Laboratory data

Bi2Te3 (rhombohedral) by measurement -> temperature slope of the gap -0.09 meV/K
ZnS (cubic, direct) by measurement -> temperature slope of the gap -0.47 meV/K